Reported measurements

composition, source, density [g/cm³]
"(XeF5)(AsF6) (P21/c, calculated from X-ray cell)", experimental, 3.51
NaI(H2O)2 (293.95 K), experimental, 2.448
LaCl3, experimental, 3.858
NaClO4(H2O) (given as specific gravity), experimental, 2.02
"CaSiO3 (wollastonite 1A, X-ray density)", experimental, 2.9
"Fe2O3 (hematite, ore mineral, approximate, 298 K)", experimental, 5.2
"Sb2Se3 (orthorhombic, 298 K)", experimental, 5.81
BeO (given as specific gravity), experimental, 3.025
CuB24 (theoretical density), experimental, 2.82
Ru, experimental, 12.24
HfB2, experimental, 11.01
CuWO4 (298 K), experimental, 7.5
"Na2CO3(H2O)10 (specific gravity 60/60 F, 289 K)", experimental, 1.46
Eu2B5O9Br (Pnn2), experimental, 4.53
"HgNH2Cl (Pmm2, powder)", experimental, 5.7
"Co (α, hexagonal, 293 K)", experimental, 8.85